Values from experiment

La (electrical conductivity, 273 K) was studied experimentally, and its resistivity equals 59 μΩ cm.

Cu0.508Au0.492 (25 wt% Cu, 300 K) was studied experimentally, and its resistivity equals 14 μΩ cm.

As measured, Sc (P63/mmc, α, hcp, along c, 298 K) is found to have a resistivity of 29 μΩ cm.

Au (bulk value) was studied experimentally, and its resistivity equals 2.2 μΩ cm.

As measured, Fe (unpurified iron) is found to have a resistivity of 10 μΩ cm.

Al (273 K) was studied experimentally, and its resistivity equals 2.5 μΩ cm.

Na (293 K) was studied experimentally, and its resistivity equals 4.7 μΩ cm.

As measured, Al (film, approximate value) is found to have a resistivity of 3 μΩ cm.

Ni0.81Fe0.19 (film, electroplated) was studied experimentally, and its resistivity equals 24 μΩ cm.

Ag (approximate value, 273 K) was studied experimentally, and its resistivity equals 1.5 μΩ cm.

Ti5O9 (electrical conductivity, 298 K) was studied experimentally, and its resistivity equals 1580 μΩ cm.

As measured, C (graphite, electrical conductivity, annealed pyrolytic graphite, 1088 K) is found to have a resistivity of 105 μΩ cm.

As measured, Ti (298 K) is found to have a resistivity of 48 μΩ cm.

As measured, Pd0.472Cu0.528 (annealed and quenched; formula converted from nominal weight percent) is found to have a resistivity of 35 μΩ cm.

Al (annealed, 195 K) was studied experimentally, and its resistivity equals 1.6 μΩ cm.

As measured, Ag0.798Pd0.202 (polycrystal, 293 K) is found to have a resistivity of 10 μΩ cm.

Pu (298 K) was studied experimentally, and its resistivity equals 141 μΩ cm.

As measured, Li (conductivity, 273 K) is found to have a resistivity of 8.3 μΩ cm.

As measured, Hf (373 K) is found to have a resistivity of 46 μΩ cm.

Cd was studied experimentally, and its resistivity equals 6.8 μΩ cm.

TiC was studied experimentally, and its resistivity equals 52 μΩ cm.

As measured, Ag (refined metal) is found to have a resistivity of 1.6 μΩ cm.

As measured, Ru (hcp, 273 K) is found to have a resistivity of 6.7 μΩ cm.

Sb (273 to 373 K) was studied experimentally, and its resistivity equals 42 μΩ cm.

Ag0.2972Pd0.7028 (350 K) was studied experimentally, and its resistivity equals 41 μΩ cm.

Cd (approximate value, 291 K) was studied experimentally, and its resistivity equals 7.5 μΩ cm.

Nb0.35Ti0.65 (polycrystal, annealed 1000 C, water quenched, 300 K) was studied experimentally, and its resistivity equals 90 μΩ cm.

As measured, Zn (polycrystal, 373.2 K) is found to have a resistivity of 7.8 μΩ cm.

As measured, Cs (273 K) is found to have a resistivity of 19 μΩ cm.

As measured, Co60B28C12 (amorphous, 298 K) is found to have a resistivity of 263 μΩ cm.

Pa (α, value at 4 K subtracted, 300 K) was studied experimentally, and its resistivity equals 18 μΩ cm.

As measured, W (bcc) is found to have a resistivity of 5.5 μΩ cm.